Q: What refractive index has been measured for C (Fd-3m, diamond, 293 K)?
A: 2.4.

Task: give the experimental result for CaAl2O4 (at 589 nm, monoclinic, least principal value).
Answer: refractive index 1.643

Q: What refractive index has been measured for BaTiSi3O9 (at 589 nm, benitoite, mean over polarisations)?
A: 1.78.

Task: give the experimental result for SiC (P63mc, at 4000 nm, 6H, in the basal plane, 298 K).
Answer: refractive index 2.516

Task: give the experimental result for Ho2O3 (film, at 500 nm, substrate at 350 C).
Answer: refractive index 2

Task: give the experimental result for MnS2 (at 671 nm, hauerite).
Answer: refractive index 2.69

Q: What refractive index has been measured for BaVO(SiO3)2 (Ama2, at 589 nm, suzukiite, natural, contains about 3.2% SrO, greatest principal value)?
A: 1.748.

Q: What refractive index has been measured for Ca12Mg4Al(SiO4)4(BO3)3(CO3)5(H2O) (at 589 nm, harkerite)?
A: 1.653.

Task: give the experimental result for CuGaSe2 (at 6000 nm, along c).
Answer: refractive index 2.7192

Q: What refractive index has been measured for PbF2 (film, infrared)?
A: 1.64.

Task: give the experimental result for KMgCl3(H2O)6 (at 589 nm, carnallite, least principal value, 298 K).
Answer: refractive index 1.466

Task: give the experimental result for BaSO4 (at 589 nm, orthorhombic, middle principal value, 298 K).
Answer: refractive index 1.6374

Q: What refractive index has been measured for CaAl2Si2O8 (at 589 nm, anorthite, middle principal value, 298 K)?
A: 1.583.

Q: What refractive index has been measured for GaP (at 619.9 nm, 300 K)?
A: 3.334.

Q: What refractive index has been measured for Fe2O3 (at 589 nm, hematite, greatest principal value)?
A: 3.22.

Task: give the experimental result for LiF (at 1060 nm, 298 K).
Answer: refractive index 1.4

Q: What refractive index has been measured for Ca2ZnBe(PO4)2(PO3OH)(H2O)4 (P-1, at 589 nm, ehrleite, least principal value)?
A: 1.556.

Q: What refractive index has been measured for Ta2O5 (amorphous, film, at 488 nm, thermally oxidised sputtered tantalum)?
A: 2.2767.

Q: What refractive index has been measured for CaCO3 (Pnma, at 587.57 nm, aragonite, middle principal value, 393 K)?
A: 1.6783.

Task: give the experimental result for Fe (at 633 nm).
Answer: refractive index 2.8951

Task: give the experimental result for Hg0.795Cd0.205Te (at 20000 nm, 300 K).
Answer: refractive index 3.48

Q: What refractive index has been measured for CuI (F-43m, at 589 nm, marshite, zincblende)?
A: 2.345.

Task: give the experimental result for MgF2 (film, indicative value, depends on deposition).
Answer: refractive index 1.38

Task: give the experimental result for NH4H2PO4 (at 1152.28 nm, along c).
Answer: refractive index 1.4667